Measured properties

Measurements on CdP2 (tetragonal) yield a density of 4.19 g/cm³.